Reported measurements

Mn2V2O7 (thortveitite type) | lab-measured | density 3.8 g/cm³
Gd6Si2.5S14 (hexagonal, calculated from X-ray cell) | lab-measured | density 5.04 g/cm³
ZnF2(H2O)4 (298 K) | lab-measured | density 2.3 g/cm³
Th3B2C3 (P2/m, from unit cell) | lab-measured | density 9.94 g/cm³